By experiment, one obtains for CaMgSi2O6 (at 589 nm, diopside, natural mineral, representative value, middle principal value) a refractive index of 1.68.

Measurements on CaMgB6O11(H2O)11 (C2/c, at 589 nm, inderborite, least principal value) yield a refractive index of 1.482.

By experiment, one obtains for Fe3Si4O10(OH)2 (at 589 nm, minnesotaite, synthetic, greatest principal value) a refractive index of 1.618.

Measurements on (NH4)2MgH2(PO4)2(H2O)4 (at 589 nm, schertelite, middle principal value) yield a refractive index of 1.515.

Measurements on SrO (at 589 nm, cubic) yield a refractive index of 1.871.

Measurements on AlSb (film, at 3000 nm) yield a refractive index of 3.1.

By experiment, one obtains for PbO (P4/nmm, at 671 nm, litharge, lithium line, in the basal plane) a refractive index of 2.665.

Measurements on Cs2Cu(SO4)2(H2O)6 (at 589 nm, Tutton's salt, least principal value) yield a refractive index of 1.5048.

By experiment, one obtains for CsGd(SO4)2(H2O)4 (P21/c, at 435 nm, least principal value) a refractive index of 1.54.

By experiment, one obtains for MgSO4 (powder, filler pigment) a refractive index of 1.58.

By experiment, one obtains for Ca3(PO4)2 (at 589 nm, whitlockite, in the basal plane) a refractive index of 1.629.

By experiment, one obtains for Fe5(PO4)3(OH)5(H2O)3 (at 589 nm, beraunite, middle principal value) a refractive index of 1.786.

Measurements on SiC (3C, 300 K) yield a refractive index of 2.7.

By experiment, one obtains for Na5Al3F14 (at 589 nm, least principal value) a refractive index of 1.3424.

Measurements on ZnS (polycrystal, at 10600 nm, CVD standard grade, mixed cubic and hexagonal) yield a refractive index of 2.19.

Measurements on CaTiSiO5 (at 589 nm, titanite) yield a refractive index of 1.84.

By experiment, one obtains for LiCa2Mn2Si5O14(OH) (at 589 nm, lithiomarsturite, greatest principal value) a refractive index of 1.666.

By experiment, one obtains for InAs (infrared, 300 K) a refractive index of 3.51.

Measurements on NaF (at 486 nm) yield a refractive index of 1.328.

By experiment, one obtains for Na2Ti2Si2O9 (at 589 nm, ramsayite, single listed index) a refractive index of 2.01.

Measurements on PbMoO4 (at 633 nm, lower of two principal indices) yield a refractive index of 2.26.

By experiment, one obtains for NaNO2 (typical value, least principal value) a refractive index of 1.344.

Measurements on P2O5 (at 589 nm, orthorhombic, least principal value) yield a refractive index of 1.545.

Measurements on CaAl(OH)2(PO4)(H2O) (at 589 nm, foggite, greatest principal value) yield a refractive index of 1.611.